Measured properties

formula & method & formation enthalpy [kJ/mol] \\
\hline
ZnCl2 (α, 298 K) & experiment & -415 \\